composition & method & melting point [K] \\
\hline
Ni(NO3)2(H2O)6 & experiment & 330 \\